[measured] InSb (F-43m, zincblende, 600 K): elastic constant C44 = 30 GPa